Measured properties

Experiments find that Cu2MnAl (Fm-3m, L2_1) has a unit cell of a = 5.9 Å.
Experiment gives Ca(Sc0.5Re0.5)O3 (perovskite, orthorhombic) a unit cell of a = 5.49 Å, b = 7.86 Å, c = 5.63 Å.
Experiment gives InAlMgO4 (R-3m, (1,1)-type) a unit cell of c = 25.66 Å.
Experiments find that YBa2Cu3O7 (film, well crystalline layer near substrate, electron beam co-evaporated) has a unit cell of c = 11.74 Å.
Experiment gives Zr2InN (MAX phase) a unit cell of a = 3.27 Å, c = 14.83 Å.
Experiments find that BaSm0.5Pa0.5O3 (Fm-3m, (NH4)3FeF6 type) has a unit cell of a = 8.79 Å.
Experiment gives NdCr2Si2C (P4/mmm, polycrystal, CeMg2Si2 type) a unit cell of a = 4.02 Å, c = 5.33 Å.
Experiments find that Sr3Ti2O7 (body-centred tetragonal) has a unit cell of a = 3.9 Å, c = 20.4 Å.
Experiments find that Bi6Se5 (P-3m1) has a unit cell of a = 4.22 Å, c = 62.6 Å.
Experiments find that BaSnF6 (R-3, KOsF6 type) has a unit cell of a = 7.43 Å, c = 7.42 Å.
Experiment gives YFe11Ti (I4/mmm, ThMn12 type) a unit cell of a = 8.5 Å.
Experiment gives EuGeS3 (triclinic, alternative cell setting, b = 11.76 A) a unit cell of a = 8.47 Å, b = 11.76 Å, c = 8.39 Å.
Experiment gives (Co0.6Mn0.4)2(H2O)BP3O9(OH)4 (orthorhombic) a unit cell of a = 7.14 Å, b = 8.73 Å, c = 16.41 Å.
Experiments find that AgSbSe2 (LiFeO2 type) has a unit cell of a = 5.79 Å.
Experiment gives Sb (R-3m, A7, hexagonal axes) a unit cell of a = 4.3 Å, c = 11.22 Å.
Experiments find that Fe5(PO4)3(OH)5 (rockbridgeite) has a unit cell of a = 13.85 Å, b = 16.78 Å, c = 5.18 Å.
Experiments find that Fe3O4 has a unit cell of a = 8.37 Å.
Experiment gives Cs3Lu(SO4)3 (R3c, rhombohedral, structure type 3) a unit cell of a = 16.04 Å, c = 9.47 Å.
Experiment gives Ag (fcc) a unit cell of a = 4.08 Å.
Experiment gives MoN (hexagonal, γ-MoC type) a unit cell of a = 5.72 Å, c = 5.61 Å.
Experiments find that AuCd (Pm-3m, β1, B2, phase above 60-80 °C) has a unit cell of a = 3.33 Å.
Experiment gives TiO2 (I41/amd, anatase) a unit cell of a = 3.78 Å, c = 9.5 Å.
Experiments find that ErP5O14 (type II) has a unit cell of a = 12.85 Å, b = 12.74 Å, c = 12.4 Å.
Experiment gives KHoP4O12 (β) a unit cell of a = 7.83 Å, b = 12.27 Å, c = 10.63 Å.
Experiments find that V5Si3 (P63/mcm, hexagonal, stabilized by carbon, boron or nitrogen) has a unit cell of a = 7.12 Å, c = 4.83 Å.
Experiments find that BaSiO3 (orthorhombic) has a unit cell of c = 12.43 Å.
Experiment gives Th2C3 (I-43d, body-centred cubic, synthesised at high pressure) a unit cell of a = 8.55 Å.
Experiment gives LaFeO3 (powder, orthorhombic perovskite, Pbnm) a unit cell of a = 5.55 Å, b = 5.54 Å, c = 7.83 Å.
Experiments find that LuFeCuO4 (R-3m, (1,1)-type) has a unit cell of a = 3.46 Å.
Experiments find that U (Im-3m, γ (bcc), high-temperature phase, above 776 C) has a unit cell of a = 3.52 Å.
Experiments find that Sn (β (white tin)) has a unit cell of a = 5.83 Å, c = 3.18 Å.
Experiment gives LaNi5 (P6/mmm, powder, CaCu5 type, secondary phase in two-phase alloy) a unit cell of a = 5.03 Å, c = 3.98 Å.